{"formula": "Mg3Si4O10(OH)2 (talc, mean over 0 to 100 C, 273 to 373 K)", "source": "measured", "heat capacity [J/(mol K)]": 332}
{"formula": "Si (lightly doped, 300 K)", "source": "measured", "heat capacity [J/(mol K)]": 20.1}
{"formula": "Al2Te3 (298 K)", "source": "measured", "heat capacity [J/(mol K)]": 121.2}
{"formula": "NbC0.98 (Fm-3m, B1, disordered carbon vacancies, 300 K)", "source": "measured", "heat capacity [J/(mol K)]": 36.81}